Laboratory data

compound & method & unit cell \\
\hline
Ti (hcp, 293 K) & experiment & a = 2.95 Å, c = 4.683 Å \\
PtO2 (P-3m1, powder, α, CdI2 type) & experiment & a = 3.1 Å, c = 4.161 Å \\
YBa2Cu3O7 (orthorhombic, 300 K) & experiment & a = 3.821 Å, b = 3.885 Å, c = 11.676 Å \\
Li7NpO6 (hexagonal axes) & experiment & a = 5.54 Å, c = 15.74 Å \\
MnRe (P42/mnm, sigma) & experiment & a = 9.23 Å, c = 4.79 Å \\
Ba8Pt4Tm3O17.5 (Pm-3m) & experiment & a = 8.33 Å \\
NbC (Fm-3m, NaCl type) & experiment & a = 4.46 Å \\
Mn (P4132, β, above 710 °C) & experiment & a = 6.315 Å \\